Experimental results

Q: What Curie temperature has been measured for Tb1.156Fe4B4?
A: 16 K.

Q: What Curie temperature has been measured for Fe2MnSi (powder, approximate, extrapolated from hyperfine field)?
A: 240 K.

Q: What Curie temperature has been measured for ThCu3Mn4O12 (Im-3, perovskite-like)?
A: 430 K.

Q: What Curie temperature has been measured for Cr2S3 (rhombohedral, ferrimagnetic)?
A: 120 K.

Task: give the experimental result for Fe3N (ε).
Answer: Curie temperature 567 K

Task: give the experimental result for KFe4Sb12 (Im-3, filled skutterudite).
Answer: Curie temperature 85 K

Task: give the experimental result for Ni (extrapolated from susceptibility data).
Answer: Curie temperature 629 K

Q: What Curie temperature has been measured for MnCr2O4 (Fd-3m, normal spinel, onset of magnetic order; further ordering transition at 18 K)?
A: 43 K.

Q: What Curie temperature has been measured for Fe3Se4?
A: 318 K.

Task: give the experimental result for MnFeP0.35As0.65 (P-62m, hexagonal Fe2P type).
Answer: Curie temperature 332 K

Task: give the experimental result for Ge0.973Mn0.027 (film, polycrystalline MBE film grown at 433 K, 40 nm thick, two magnetic components).
Answer: Curie temperature 250 K

Task: give the experimental result for NdCo6Mn6 (I4/mmm, ThMn12 type, approximate).
Answer: Curie temperature 5 K

Task: give the experimental result for La0.6Eu0.05Ca0.3Sr0.05MnO3 (ceramic, perovskite).
Answer: Curie temperature 205 K

Q: What Curie temperature has been measured for BaFeO3 (hexagonal, becomes antiferromagnetic below 160 K)?
A: 250 K.

Task: give the experimental result for Cd0.3Fe1.7SnS4.
Answer: Curie temperature 202 K

Q: What Curie temperature has been measured for MnSi (P213, B20, helical magnetic order)?
A: 29 K.